Experimental results

Measurements on Rb2FeF5 (Pnma, powder) yield a Curie-Weiss temperature of -125 K. By experiment, one obtains for MnAl2O4 (Fd-3m, cubic) a Curie-Weiss temperature of -156 K. Measurements on FeCl3 (powder) yield a Curie-Weiss temperature of -14 K. Measurements on EuHg (Pm-3m, CsCl type) yield a Curie-Weiss temperature of 11 K. By experiment, one obtains for Bi0.18Ca0.82MnO3 (perovskite, fit above charge-ordering temperature) a Curie-Weiss temperature of 158 K. Measurements on TbCu2Ge2 yield a Curie-Weiss temperature of -21.5 K. By experiment, one obtains for URh2Si2 (I4/mmm, ThCr2Si2 type) a Curie-Weiss temperature of -40 K. Measurements on RbMnF5 (powder, approximate, obeys Curie law 90-295 K) yield a Curie-Weiss temperature of 0 K. By experiment, one obtains for Mn0.013Cu0.987 (approximate, spin-glass alloy) a Curie-Weiss temperature of 0 K. By experiment, one obtains for CrCl3 a Curie-Weiss temperature of 32.5 K. By experiment, one obtains for HoMnO3 (orthorhombic) a Curie-Weiss temperature of -23 K. Measurements on CoI2 (fit above 195 K) yield a Curie-Weiss temperature of 0 K. By experiment, one obtains for HoCo2Si2 (I4/mmm) a Curie-Weiss temperature of -10 K. By experiment, one obtains for NdPdSn (Pnma, TiNiSi type) a Curie-Weiss temperature of -8 K. Measurements on GdVO3 (Gd sublattice, fitted below the V ordering temperature) yield a Curie-Weiss temperature of -5 K. By experiment, one obtains for TbB4 (P4/mbm, UB4 type) a Curie-Weiss temperature of -43 K. By experiment, one obtains for NH4MnF4 (powder) a Curie-Weiss temperature of -12 K. Measurements on Ni0.9086Cu0.0584Si0.0330 (fcc, modified Curie-Weiss fit with Pauli term) yield a Curie-Weiss temperature of 440 K. Measurements on NpBe13 yield a Curie-Weiss temperature of -42 K. By experiment, one obtains for HoAg2In (Fm-3m, L2_1 (Heusler)) a Curie-Weiss temperature of -14 K. Measurements on MnO (bulk) yield a Curie-Weiss temperature of -548 K. By experiment, one obtains for Tm (along c) a Curie-Weiss temperature of 41 K. By experiment, one obtains for MnF2 (tetragonal) a Curie-Weiss temperature of -82 K. Measurements on TbFe4As12 (Im-3, filled skutterudite) yield a Curie-Weiss temperature of 16 K. Measurements on Ga0.96Fe0.04As (F-43m, film, zincblende, Curie-Weiss fit above 40 K, grown by MBE at 260 °C) yield a Curie-Weiss temperature of -30 K. Measurements on YbFe5Al7 (I4/mmm, ThMn12 type) yield a Curie-Weiss temperature of 224 K. Measurements on ScMn6Sn6 yield a Curie-Weiss temperature of 439 K. Measurements on CeSi2 yield a Curie-Weiss temperature of -299 K. Measurements on MoCl5 (powder) yield a Curie-Weiss temperature of 15 K. By experiment, one obtains for Tb0.8Dy0.2Al2 a Curie-Weiss temperature of 96 K. By experiment, one obtains for ErNiSi2 (Cmcm, CeNiSi2 type) a Curie-Weiss temperature of 4 K. By experiment, one obtains for CoRh2O4 (spinel) a Curie-Weiss temperature of -31 K.